Experimental results

| compound | bond length [Å], lab-measured |
|---|---|
| Cu1.8Mo6S8 (rhombohedral, Cu pair on site 1, for Cu-Cu) | 2.5 |
| Mg0.76Fe1.24SiO4 (Pnma, olivine, mean over M1 and M2 octahedra, for (Mg,Fe)-O, 297 K) | 2.2 |
| CaIn2 (P63/mmc, CaIn2 type, for In-In) | 2.9 |
| EuMgF4 (Cmcm, powder, shortest Eu-F distance, for Eu-F) | 2.4 |